Laboratory data

| formula | heat of adsorption [kcal/mol], experimental |
|---|---|
| W ((110) face, per H atom, for H) | 68 |